La0.6Pb0.4MnO3 | measured | magnetic order ferromagnetic
CuClLaTa2O7 (P4/mmm, collinear) | measured | magnetic order antiferromagnetic